Measured properties

compound	activation energy of diffusion (measured) [kJ/mol]
ZnS (F-43m, sphalerite, for Zn)	145
Fe (α, paramagnetic Q; ferromagnetic Q(1+0.23s^2), for Co, 859 to 1173 K)	251
Ag (for Al, 873 to 1223 K)	160
(ZrO2)0.05(Y2O3)0.95 (5.0 mol% ZrO2-doped Y2O3, single crystal and polycrystal, oxygen pressure 150 Torr, for O, 1573 to 1873 K)	189
Na (for Na)	48.1
MoO3 (for Tc, 753 to 973 K)	121.4
Pu (δ2, for Pu)	110
Fe (Fm-3m, γ (fcc), for Fe, 1333 to 1663 K)	269
Fe32.8Co67.2 (polycrystal, fcc, for Co, 1333 to 1583 K)	265
Be (P63/mmc, hcp, self-diffusion, for Be, along c)	171
Ti0.926Co0.074 (polycrystal, for Ti, 1076 to 1484 K)	162.9
Cd (for Zn, in the basal plane, 428 to 593 K)	75.4
Zr (Im-3m, polycrystal, β, for Be, 1188 to 1573 K)	130.2
Ti (α, for Ni, along c, 877 to 1100 K)	141.8
Au (for Ni, 975 to 1261 K)	175.8
KAlSi3O8 (sanidine, 4He, natural mineral, sample 2, 200 um grains, for He)	96
Fe (Im-3m, α, for Fe, 973 to 1063 K)	253
Co0.2Ni0.8 (intrinsic diffusion in concentration gradient, for Ni, 1263 to 1423 K)	244
Au (for Al, 773 to 1223 K)	144
Ti (β, for Ti)	153
Ti (for W, 1173 to 1523 K)	183.8
Al2O3 (for O)	461
Fe (γ, for Fe, 1429 to 1623 K)	268
Ti (beta, first of two exponential terms, for Mn, 1203 to 1923 K)	141